Researchers measured CsH2AsO4 (largest reported component) and found that its Pockels coefficient is 18.6 pm/V.
When GaAs (F-43m, at 10600 nm, zincblende, r41, unclamped, printed without sign) is measured, the Pockels coefficient is 1.6 pm/V.
When GaAs (at 3340 nm, r41, unclamped, Cr-doped) is measured, the Pockels coefficient is 1.24 pm/V.
When LiNbO3 (at 633 nm, r33, clamped and unclamped equal, absolute value, congruent, doped 0.625 mol% ZrO2) is measured, the Pockels coefficient is 29.5 pm/V.
Researchers measured HIO3 (α, r41, unclamped) and found that its Pockels coefficient is 6.6 pm/V.
When LiTaO3 (at 633 nm, r33, unclamped) is measured, the Pockels coefficient is 30 pm/V.
Researchers measured ZnS (at 633 nm, hexagonal 6mm, r13, clamped (high frequency)) and found that its Pockels coefficient is 0.9 pm/V.
When BaTiO3 (r51, clamped) is measured, the Pockels coefficient is 820 pm/V.
Researchers measured CdS (at 10600 nm, r51) and found that its Pockels coefficient is 1.7 pm/V.
Researchers measured LiNbO3 (at 633 nm, r33, 298 K) and found that its Pockels coefficient is 32.2 pm/V.
When KH2PO4 (point group -42m, r63, unclamped) is measured, the Pockels coefficient is -10.5 pm/V.
When KH2PO4 (r36, unclamped, 298 K) is measured, the Pockels coefficient is 10.2 pm/V.
Researchers measured AgGaS2 (at 633 nm, r63) and found that its Pockels coefficient is 3 pm/V.
Researchers measured ZnO (at 633 nm, wurtzite, r13, clamped) and found that its Pockels coefficient is -1.4 pm/V.
Researchers measured LiNbO3 (trigonal, r13) and found that its Pockels coefficient is 9.6 pm/V.
When NaNO2 (at 546 nm, r43, unclamped, X2 polar axis) is measured, the Pockels coefficient is -1.9 pm/V.
When InP (at 1060 nm, r41, clamped) is measured, the Pockels coefficient is -1.34 pm/V.
When CdS (P63mc, at 630 nm, wurtzite, r13, clamped, magnitude, sign opposite to r33) is measured, the Pockels coefficient is 1.1 pm/V.
Researchers measured InP (F-43m, at 1500 nm, zincblende, r41, clamped (constant strain)) and found that its Pockels coefficient is -1.68 pm/V.
When KH2PO4 (at 633 nm, linear coefficient) is measured, the Pockels coefficient is 11 pm/V.
When GaAs (at 1000 nm, r41, semi-insulating, clamped and unclamped equal) is measured, the Pockels coefficient is 1.2 pm/V.
Researchers measured GaP (r41, unclamped, 298 K) and found that its Pockels coefficient is 1.06 pm/V.
Researchers measured GaAs (at 10600 nm, r41, unclamped, magnitude only) and found that its Pockels coefficient is 1.6 pm/V.
Researchers measured BeO (P63mc, at 633 nm, bromellite, r51, unclamped) and found that its Pockels coefficient is 1.33 pm/V.
When ZnO (P63mc, at 630 nm, wurtzite, r33, clamped, magnitude; sign opposite to r13) is measured, the Pockels coefficient is 2.6 pm/V.
When LiTaO3 (r13, unclamped, 298 K) is measured, the Pockels coefficient is 8 pm/V.
Researchers measured LiNbO3 (at 500 nm, r51) and found that its Pockels coefficient is 30 pm/V.
Researchers measured NH4H2AsO4 (I-42d, at 550 nm, tetragonal, r63, unclamped, 298 K) and found that its Pockels coefficient is 9.2 pm/V.
When LiTaO3 (at 633 nm, r22, low frequency, unclamped) is measured, the Pockels coefficient is -0.2 pm/V.
Researchers measured LiNbO3 (at 633 nm, 3m, r51, unclamped (low frequency)) and found that its Pockels coefficient is 32 pm/V.
Researchers measured KH2PO4 (I-42d, r63, unclamped) and found that its Pockels coefficient is 10.5 pm/V.
Researchers measured GaAs (at 900 nm, cubic, point group -43m, r41) and found that its Pockels coefficient is 1.1 pm/V.